K3Al(OH)6Mo6O18(H2O)7 (1s, relative to C 1s = 285 eV, sample preheated to 100 C in spectrometer, may be partly dehydrated, for O) by measurement -> core-level binding energy 531.1 eV